[measured] Mn3Ga (P63/mmc, hexagonal DO19, triangular, weak net moment): magnetic order = antiferromagnetic
[measured] Cu(SbF6)2 (at about 10 K): magnetic order = antiferromagnetic
[measured] RbMnF3 (Heisenberg): magnetic order = antiferromagnetic
[measured] UOSe (4.2 K): magnetic order = antiferromagnetic
[measured] Sr2Fe2O5 (Pnma): magnetic order = antiferromagnetic
[measured] Gd5Ge2Si1.2Sn0.8 (Gd5Si4-type orthorhombic (type I)): magnetic order = ferromagnetic
[measured] Mn0.32Pd0.68 (I4/mmm, powder, MnPd3-type long-period superlattice): magnetic order = antiferromagnetic
[measured] Sr2NiWO6 (B-site ordered perovskite): magnetic order = antiferromagnetic
[measured] EuZn2Sb2: magnetic order = antiferromagnetic
[measured] Y(Co0.85Al0.15)2 (Laves phase): magnetic order = ferromagnetic
[measured] EuFeO3 (Pnma, weak ferromagnetic moment): magnetic order = antiferromagnetic
[measured] BiFeO3 (perovskite, 298 K): magnetic order = antiferromagnetic
[measured] BiFeO3 (G-type with cycloidal spiral): magnetic order = antiferromagnetic
[measured] Tb (below about 223 K; helical antiferromagnetic above): magnetic order = ferromagnetic
[measured] ZnCr2O4 (non-collinear): magnetic order = antiferromagnetic
[measured] K2FeF4 (collinear two-sublattice, quasi-two-dimensional): magnetic order = antiferromagnetic